Measurements on Cu0.994Pd0.006 (99 wt% Cu, 273 K) yield a resistivity of 2.1 μΩ cm.
By experiment, one obtains for Zr a resistivity of 45 μΩ cm.
Measurements on Hf (273 K) yield a resistivity of 30 μΩ cm.
Measurements on Na (conductivity, 194.9 K) yield a resistivity of 2.86 μΩ cm.
Measurements on Tl (293 K) yield a resistivity of 18.1 μΩ cm.
Measurements on Tm (at normal temperature, along a) yield a resistivity of 87 μΩ cm.
By experiment, one obtains for U (295 K) a resistivity of 25.7 μΩ cm.
By experiment, one obtains for Mo (293 K) a resistivity of 5.632 μΩ cm.
Measurements on Ru (293 K) yield a resistivity of 7.4 μΩ cm.
By experiment, one obtains for Re (298 K) a resistivity of 19 μΩ cm.
By experiment, one obtains for Ni0.7Co0.3 (film, approximate, varies with thickness and deposition, 293 K) a resistivity of 26 μΩ cm.
By experiment, one obtains for Ni0.488Fe0.512 (50 wt% Ni) a resistivity of 45 μΩ cm.
By experiment, one obtains for K (293 K) a resistivity of 7.2 μΩ cm.
By experiment, one obtains for NbC0.82 (cubic, 298 K) a resistivity of 120 μΩ cm.
By experiment, one obtains for Y (hexagonal, along c, 298 K) a resistivity of 34.6 μΩ cm.
Measurements on Sn (tetragonal, along c, 273 K) yield a resistivity of 13.08 μΩ cm.
Measurements on Ni0.82Fe0.18 (film, 108 nm thick film on glass) yield a resistivity of 17.9 μΩ cm.
Measurements on TaSi2 (film, approximate, thin film) yield a resistivity of 35 μΩ cm.
Measurements on Zn (electrical conductivity) yield a resistivity of 5.92 μΩ cm.
Measurements on Na (291 K) yield a resistivity of 4.8 μΩ cm.
Measurements on Nb (RRR 213, 200 K) yield a resistivity of 9.55 μΩ cm.
By experiment, one obtains for Zr0.25Nb0.75 (normal state, cold-worked and annealed at 700 C, 77 K) a resistivity of 28 μΩ cm.
Measurements on Pb (99%+ purity, 293 K) yield a resistivity of 21 μΩ cm.
Measurements on LaSi2 (tetragonal) yield a resistivity of 236 μΩ cm.